Measurements on La0.7Sr0.3Mn0.9Zn0.1O3 (for Mn-O, 298 K) yield a bond length of 1.9538 Å.
Measurements on UO2(NO3)2(H2O)6 (water H2O(7), second H, for O-H) yield a bond length of 0.97 Å.
By experiment, one obtains for MgFeSiO4 (Pnma, olivine, mean of SiO4 tetrahedron, for Si-O) a bond length of 1.636 Å.
Measurements on LiF (Fm-3m, NaCl type (B1), for Li-F) yield a bond length of 2.009 Å.
Measurements on BaVS3 (P63/mmc, hexagonal, shorter of two Ba-S distances, for Ba-S) yield a bond length of 3.36 Å.
Measurements on YBa2Cu3O7 (Pmmm, Cu(2)-O(4), plane copper to apical oxygen, for Cu-O) yield a bond length of 2.3 Å.
By experiment, one obtains for Sb2AsS2 (C2/m, pääkkönenite, covalent As-As pair between ribbons, for As-As) a bond length of 2.47 Å.
By experiment, one obtains for Na2Re2(SO4)4(H2O)8 (for Re-Re) a bond length of 2.214 Å.
Measurements on Ca3(PO4)2 (average over E2 tetrahedron, for P-O) yield a bond length of 1.538 Å.
By experiment, one obtains for Li2PdO2 (Immm, Li2CuO2 type, for Pd-O) a bond length of 2.03 Å.
By experiment, one obtains for PbTiO3 (Pm-3m, cubic perovskite, for Pb-O, 763 K) a bond length of 2.8 Å.
By experiment, one obtains for K1.32ZrSi3O9(H2O)1.5(H3O)0.69 (R32, hilairite type, K-exchanged hilairite, 90 C exchange, for Zr-O, 298 K) a bond length of 2.114 Å.